According to lab measurements, La2S3 (I41/acd, β, direct) has an optical gap of 2.6 eV.
In the laboratory, TiO2 (P42/mnm, rutile) shows an optical gap of 3.0 eV.
According to lab measurements, CuCl (film, spectrophotometry) has an optical gap of 3.0 eV.
According to lab measurements, (C59N)2 (film, azafullerene dimer, approximate, EELS) has an optical gap of 1.4 eV.
In the laboratory, As2S3 (amorphous, film, spin-coated, UV photo-annealed 1 h, Tauc plot) shows an optical gap of 2.3 eV.
In the laboratory, Cr(OH)3 (film, outer layer of passive film on Cr, pH 8.5 buffer, photocurrent spectroscopy) shows an optical gap of 2.8 eV.
According to lab measurements, Bi2MoO6 (Aurivillius) has an optical gap of 2.7 eV.
In the laboratory, YBa2Cu3O6.0 (film, absorption edge, charge-transfer gap, epitaxial on MgO, optical transmittance, in the basal plane, 298 K) shows an optical gap of 1.5 eV.
According to lab measurements, Si3N4 (amorphous, film, LPCVD, 4-8 at% H) has an optical gap of 5.0 eV.
According to lab measurements, Li0.02Ni0.98O (Fm-3m, film, rock-salt, 2% Li-doped NiO, sprayed, most annealed, Burstein-Moss shifted) has an optical gap of 3.2 eV.
In the laboratory, SnS (film, electrodeposited) shows an optical gap of 1.1 eV.
According to lab measurements, Cd3PCl3 (UV-visible absorption) has an optical gap of 2.7 eV.
According to lab measurements, ZrO2 (P42/nmc, tetragonal) has an optical gap of 5.8 eV.
In the laboratory, V2O5 (orthorhombic, E parallel c, along c) shows an optical gap of 2.2 eV.
According to lab measurements, YBa2Cu3O6 (film, charge-transfer absorption edge, E perpendicular to c, optical transmittance, in the basal plane, 298 K) has an optical gap of 1.5 eV.
According to lab measurements, MoSe2 (film, sputtered film) has an optical gap of 1.1 eV.
In the laboratory, CuIn0.73Ga0.27Se2 (film, polycrystalline, slightly Cu-poor, Cu/(In+Ga) 0.8-0.9) shows an optical gap of 1.2 eV.
According to lab measurements, BaTiO3 (film, Ce-doped) has an optical gap of 3.5 eV.
In the laboratory, Cd3In2Te6 (optical studies) shows an optical gap of 1.2 eV.
According to lab measurements, CdTe (film, CdCl2 plus Ga treated, electrodeposited n-CdTe/p-CdTe on CdS/FTO/glass, optical absorption) has an optical gap of 1.5 eV.
In the laboratory, Zn0.92Li0.08O (film, direct, nominal Li content, sol-gel film on glass, Tauc plot) shows an optical gap of 3.2 eV.
In the laboratory, Lu2SiO5 (C2/c, monoclinic C2/c, Ce-doped, unoriented plate, linear extrapolation of absorption edge, optical transmission, 298 K) shows an optical gap of 6.3 eV.
In the laboratory, NaNbO3 (ceramic, perovskite) shows an optical gap of 3.3 eV.
According to lab measurements, Hg0.77Cd0.23Te (film, 1e+17 carriers per cm³, n-type, In-doped, infrared transmission) has an optical gap of 0.2 eV.